Researchers measured NH4NO3 (solid) and found that its static permittivity is 7.1.
When SiO2 (quartz, at 1 MHz, 298 K) is measured, the static permittivity is 4.5.
When CaSO4 (anhydrite, logging-tool table value, heading misprinted as farads/m) is measured, the static permittivity is 6.3.
Researchers measured TiO2 (film, vacuum evaporated film) and found that its static permittivity is 100.
When Ba3ZnTa2O9 (ceramic, microwave, sintered 1650 C 2 h, density 7.92 g/cm3) is measured, the static permittivity is 30.2.
When PbWO4 (at 1.59 kHz, along c, 297.5 K) is measured, the static permittivity is 31.
Researchers measured MgAl2O4 and found that its static permittivity is 8.176.
Researchers measured BaTiO3 (tetragonal, unclamped (stress-free), derived from measured constants, along c, 296 K) and found that its static permittivity is 129.
Researchers measured KH2PO4 (small-signal, along c, 298 K) and found that its static permittivity is 21.
Researchers measured SiC (6H, from infrared data, in the basal plane, 298 K) and found that its static permittivity is 9.66.
Researchers measured MgTiO3 (ceramic, microwave, near 10 GHz; sintered at 1350 C from mechanically activated powder) and found that its static permittivity is 17.3.
Researchers measured BaTiO3 (unclamped, in the basal plane, 298 K) and found that its static permittivity is 4000.
Researchers measured SiO and found that its static permittivity is 5.
Researchers measured Pb(Mn0.02Nb0.04Zr0.4512Ti0.4888)O3 (film, clamped, eps33, single-crystal film on MgO) and found that its static permittivity is 100.
When SiO2 (amorphous, film, 1 kHz to 1 MHz, 298 K) is measured, the static permittivity is 3.9.
When Ta2O5 is measured, the static permittivity is 22.